| composition | hole mobility [cm²/(V s)], lab-measured |
|---|---|
| Bi0.875Ba0.125CuSeO (polycrystal, before hot forging, untextured) | 2 |
| Sn (α, 298 K) | 2400 |
| In0.9Al0.1Sb (p-type, 298 K) | 600 |
| GaAs (p-type, Zn-doped, 2.0-3.6e18 holes per cm3, Bridgman, 300 K) | 113 |
| BN (cubic, p-type, acceptor concentration 5e18 cm-3, 300 K) | 500 |
| CuGaSe2 (I-42d, 4e+17 carriers per cm³, p-type, vacuum annealed, 300 K) | 60 |
| C (Fd-3m, diamond, synthetic diamond) | 480 |
| La0.75Sr0.11Ca0.14MnO3 (film, paramagnetic insulating state, small-polaron hopping; carrier sign inferred from divalent doping, drift, 400 K) | 0.092 |
| GaAs (8.9e+18 carriers per cm³, p-type, Be-implanted layer, annealed 950 C 50 s, Hall) | 95 |
| ZnSe (film, p-type, N-doped epilayer, hole density 1.26e17 cm-3 at 293 K, Hall, 86 K) | 422 |
| Si (pure, from power-law fit at 300 K, 300 K) | 495 |
| IrSb3 (polycrystal, 7.1e+18 carriers per cm³, skutterudite, p-type, 298 K) | 1380 |
| SnSe (film, p-type, Sn-deficient film on mica, in the basal plane, Hall) | 34 |
| GaAs (1e+16 carriers per cm³, 298 K) | 330 |
| GaSb (F-43m, zincblende) | 700 |
| Zn3As2 (298 K) | 10 |